[experimental] BaZnFeF7 (high-temperature BaZnFeF7 type): unit cell = a = 5.603 Å, b = 9.971 Å, c = 9.584 Å